Laboratory data

compound	density (experimental) [g/cm³]
H2O (R-3, ice II, 98 K)	1.17
Sm2Si2O7 (P21/c, powder, type G (pseudo-orthorhombic, P21/n), 293 K)	5.11
Ba2SnS4 (P21/c, α, modified β-K2SO4 type)	4.09
MnFe2(PO4)2(OH)2(H2O)8 (P21/c, pseudolaueite, calculated from X-ray cell)	2.51
Ba3Fe26O41 (P63/mmc, Z, 298 K)	5.33
Nd2O3 (cubic)	6.515
(Ni(OH)2)4NiO(OH) (powder, rhombohedral, C19 (CdCl2) related, 293 K)	2.95
SiO2 (amorphous, film, thermal oxide)	2.27
C (graphite, from specific gravity)	2.2
K2PdP2 (Cmcm, K2PdAs2 type)	3.142
B12As2 (rhombohedral)	3.58
CsCdGdTe3 (orthorhombic, calculated from X-ray cell)	5.829
Cs (given as relative density)	1.87
Dy2(MoO4)3(H2O)4 (approximate, read from a figure)	4.17
PuO (fcc, X-ray density for Pu atomic weight 244)	14.17
BaCa2Al6Si9O30(H2O)2 (armenite, calculated from X-ray cell)	2.787
Ag2Hg3 (moschellandsbergite)	13.7
K2Ca(SO4)2(H2O) (P21/m, syngenite)	2.603
Tl4SnS3 (tetragonal)	7.84
NiAs2 (Pbca, pararammelsbergite, 298 K)	7.2
NH4I (288 K)	2.5
Ti2S	4.8
Cr2B (I4/mcm, CuAl2 type, theoretical (X-ray) density)	6.53
As4S4 (P21/c, realgar (α), 298 K)	3.5